Task: give the experimental result for Si (low temperature).
Answer: spin-orbit splitting of the valence band 0.045 eV